[measured] Al (294 to 589 K): linear thermal expansion coefficient = 25.6 10⁻⁶/K
[measured] GaN (P63mc, wurtzite, along a, 290 to 750 K): linear thermal expansion coefficient = 4.3 10⁻⁶/K
[measured] BaTiO3 (orthorhombic, pseudocubic cell axis, along a, 174 to 277 K): linear thermal expansion coefficient = 4.9 10⁻⁶/K
[measured] Dy (along a, 800 K): linear thermal expansion coefficient = 6.7 10⁻⁶/K
[measured] HBr (II, cubic, 115 K): linear thermal expansion coefficient = 225 10⁻⁶/K
[measured] InSb (F-43m, sphalerite): linear thermal expansion coefficient = 4.8 10⁻⁶/K
[measured] TiO2 (along a, 299 to 943 K): linear thermal expansion coefficient = 8.1 10⁻⁶/K
[measured] Pd (100 K): linear thermal expansion coefficient = 7.99 10⁻⁶/K
[measured] Ti (polycrystal, commercially pure, ASTM grade 3, 293 to 588 K): linear thermal expansion coefficient = 9.5 10⁻⁶/K
[measured] Fe (293 to 873 K): linear thermal expansion coefficient = 14.7 10⁻⁶/K
[measured] SiO2 (amorphous, vitreous silica, 800 K): linear thermal expansion coefficient = 0.54 10⁻⁶/K
[measured] BeO (ceramic, 99.5% BeO, 298 to 973 K): linear thermal expansion coefficient = 9 10⁻⁶/K
[measured] Bi2Sr2CaCu2O8 (ceramic, 2212 low-Tc phase, nominal 2:2:1:2 composition, oxygen content not determined, along a, 850 to 1100 K): linear thermal expansion coefficient = 11 10⁻⁶/K
[measured] Ta (297 to 3140 K): linear thermal expansion coefficient = 9.1 10⁻⁶/K
[measured] Nb (Im-3m, bcc, 273 to 873 K): linear thermal expansion coefficient = 7.56 10⁻⁶/K
[measured] CuInSe2 (I-42d, chalcopyrite, along a, 298 K): linear thermal expansion coefficient = 11.23 10⁻⁶/K
[measured] Ag (99.95 wt% min purity): linear thermal expansion coefficient = 19.1 10⁻⁶/K
[measured] Mo (polycrystal, 173 to 273 K): linear thermal expansion coefficient = 4.8 10⁻⁶/K
[measured] BeO (ceramic, hot-pressed, 273 to 1273 K): linear thermal expansion coefficient = 8.5 10⁻⁶/K
[measured] Cr2AlC (along a): linear thermal expansion coefficient = 12.8 10⁻⁶/K
[measured] Au (150 K): linear thermal expansion coefficient = 12.8 10⁻⁶/K
[measured] La0.7Sr0.3CoO3 (approximate value): linear thermal expansion coefficient = 23 10⁻⁶/K
[measured] Zn (rolled): linear thermal expansion coefficient = 30 10⁻⁶/K
[measured] LiAlSiO4 (high-eucryptite, along c): linear thermal expansion coefficient = -16 10⁻⁶/K
[measured] SiO2 (amorphous, mean over range, 253 to 373 K): linear thermal expansion coefficient = 0.55 10⁻⁶/K
[measured] ZrSiO4 (zircon, 293 to 1473 K): linear thermal expansion coefficient = 5.5 10⁻⁶/K
[measured] CaF2 (fluorite, 318 K): linear thermal expansion coefficient = 19.34 10⁻⁶/K
[measured] S (293 to 313 K): linear thermal expansion coefficient = 64 10⁻⁶/K
[measured] V (300 K): linear thermal expansion coefficient = 8.05 10⁻⁶/K
[measured] VOCl (FeOCl type, along b, 78 to 300 K): linear thermal expansion coefficient = 15.7 10⁻⁶/K
[measured] Eu (Im-3m, bcc): linear thermal expansion coefficient = 32 10⁻⁶/K
[measured] Al2O3 (polycrystal, 273 to 700 K): linear thermal expansion coefficient = 7.24 10⁻⁶/K